Reported measurements

[lab-measured] Au0.726Ag0.274 (198Au tracer, for Au, 990 to 1265 K): activation energy of diffusion = 41 kcal/mol